Values from experiment

composition, source, unit cell
"LiBH4 (P63mc, polycrystal, hexagonal, high-temperature phase, above about 116 C)", lab-measured, "a = 4.276 Å, c = 6.948 Å"
Dy3F(Si3O10) (fluorthalenite type), lab-measured, "a = 7.341 Å, b = 11.165 Å, c = 10.406 Å"
"AlN (P63mc, ceramic, wurtzite, sintered at 5 GPa, 1700 C, 125 min; residual compressive stress about 2.0 GPa)", lab-measured, "a = 3.111 Å, c = 4.974 Å"
"LaB3O6 (monoclinic LaB3O6 type, I2/a setting)", lab-measured, "a = 7.965 Å, b = 8.161 Å, c = 6.499 Å"
"Pt2Sn3 (P63/mmc, Pt2Sn3 type)", lab-measured, "a = 4.334 Å, c = 12.96 Å"
LaRhBN (tetragonal), lab-measured, "a = 3.867 Å, c = 7.489 Å"
Fe(OH)2, lab-measured, a = 3.24 Å
NaCa2Si3O8(OH) (pectolite-1A), lab-measured, "a = 7.98 Å, b = 7.023 Å, c = 7.018 Å"
"NaVSe2 (R-3m, type II, rhombohedral, hexagonal axes, T at or above 50 K transition)", lab-measured, "a = 3.721 Å, c = 20.53 Å"
"LaGa2Al2 (I4/mmm, BaAl4 type, approximate composition, end of homogeneity range)", lab-measured, "a = 4.276 Å, c = 11.16 Å"
NaCu(OH)(MoO4), lab-measured, "a = 7.726 Å, b = 5.968 Å, c = 9.495 Å"
"Ni13P3Sn8 (T4, Ni13P3Sn8 type, triclinic)", lab-measured, a = 6.479 Å
La3B3N6 (triclinic), lab-measured, "a = 6.613 Å, b = 6.87 Å, c = 7.798 Å"
"NH4FeF4 (powder, tetragonal, cell with doubled a also possible)", lab-measured, "a = 3.785 Å, c = 6.363 Å"
NaCa2Mg3(PO4)2(PO2(OH)2)(CO3)(OH)2(H2O)4 (girvasite), lab-measured, "a = 6.522 Å, b = 12.25 Å, c = 21.56 Å"
"PrSF (P4/nmm, powder, PbFCl type)", lab-measured, c = 6.88 Å